Laboratory data

composition	unit cell (measured)
Ta2O5 (β-orthorhombic (low-temperature), superstructure cell with long b axis)	a = 6.18 Å, b = 43.93 Å, c = 3.89 Å
Ge12In2Te15 (cubic, quenched from 590 C)	a = 5.947 Å
KHF2 (cubic, high-temperature phase, above 196 C)	a = 6.36 Å
WN (δ, hexagonal)	a = 2.893 Å, c = 2.826 Å
Tl1.8Ca0.02Ba2Cu1.1O6.3 (Tl2021, body-centered tetragonal)	a = 3.859 Å, c = 23.152 Å
RuSe2 (Pa-3, C2 (pyrite type))	a = 5.93 Å
Gd4S3(Si2O7)	a = 11.775 Å, c = 13.783 Å
TiRh (P4/mmm, CuAu type, tetragonal, 356 K)	a = 4.226 Å, c = 3.35 Å
PuC (face-centred cubic)	a = 4.973 Å
YbCoO3 (orthorhombic)	a = 5.086 Å, b = 5.419 Å, c = 7.31 Å
PbS (Fm-3m, rock salt)	a = 5.95 Å
CeHo4S7 (monoclinic Y5S7 type)	a = 12.845 Å, b = 3.831 Å, c = 11.635 Å
Ag0.82La3SnS7 (hexagonal, 453 K)	a = 10.404 Å, c = 6.039 Å
Y6O5F8 (fluorite-derived ordered superstructure, long-period superstructure repeat, ideal composition of assigned stacking)	c = 33.1 Å
TaCl4F (tetragonal)	a = 12.71 Å, c = 7.84 Å
Th (Im-3m, β, bcc, high-temperature phase, stable above 1380 C)	a = 4.115 Å
Ni3.4Sn4 (powder, 39 nm crystallites in ball-milled composite with oxide-coated Si)	a = 12.448 Å, b = 4.079 Å, c = 5.209 Å
ZrCr2 (Fd-3m, C15)	a = 7.195 Å
NaErF4 (P-6, hexagonal, low-temperature)	a = 5.959 Å, c = 3.514 Å
Ba3Ho4O9	a = 6.108 Å, c = 25.165 Å
NaReO4 (I41/a, scheelite)	a = 5.362 Å, c = 11.718 Å
WO2 (distorted rutile, rutile-type tetragonal cell of distorted structure)	a = 4.86 Å, c = 2.77 Å
DyCo3B2 (P6/mmm, 298 K)	a = 5.028 Å
Ag6HgSiSe6 (γ, orthorhombic)	a = 7.675 Å, b = 7.677 Å, c = 10.854 Å